Some typical values of the bandgap are 4.15 eV for LiGaS₂, 0 eV for Ga₃Zr₅, 0 eV for LaGa₂, 2.7 eV for AgGaS₂, 0 eV for GaHf₂ and 1.95 eV for TlGaSnSe₄.